Reported measurements

formula	diffusion prefactor D0 (experimental) [cm²/s]
Si (neutral-vacancy component, for As)	0.066
Fe0.95V0.05 (α, chemical diffusion, for V, 1223 to 1523 K)	1.9